Table 7. Forbidden gap of some solids
Material	$E_g$ (eV)
CeCu3Al2	0
CeRh3B2	0